Measured properties

composition	superconducting temperature (lab-measured) [K]
TlBa2Ca3Cu4O11 (Tl-1224, optimally doped)	128
TaC (approximate)	11
Nb3Pt (Pm-3n, A15, annealed at 900 C, order parameter 1.00)	10.9
Nb5Pt3 (P42/mnm, sigma)	4.2
Al30Hf8Nb23Ta23Ti8Zr8 (Im-3m)	7
B4Rh4Sm (B4CeCo4 type)	2.7
NbS2 (P63/mmc, 2H, onset)	6.1
Be22W (complex cubic)	4.14
Pd6.5Se	0.66
Ti0.94Mo0.05Al0.01 (martensite, quenched)	3.1
Nb3Ga	20.7
PbMo6Se8	3.8
MoRe (tetragonal)	6
Nb0.60Rh0.40	4.21
Bi2Sr2CuO6 (maximum Tc, optimal doping)	13
La1.84Na0.16CuO4 (x approximately 0.08 in (La1-xNax)2CuO4)	40
MgB2 (P6/mmm, polycrystal, resistive onset, zero field; end-point 38 K)	39
Rb3C60 (approximate)	30
Pb0.5Cu0.5SrLaCuO5 (P4/mmm, ceramic, (Pb/Cu)-1201, zero resistivity, annealed in N2 at 650 C, nominal oxygen content)	34
Li0.6NbO2 (powder, onset, partial superconducting volume fraction)	5.5
Bi2Sr2CuO6 (Cmmm, highest Tc, O6+delta)	9
LuRh4B4 (zero-disorder value)	11.3
Mo4Re2Te8 (PbMo6S8 type)	3.55
Nb0.33Os0.67	2.52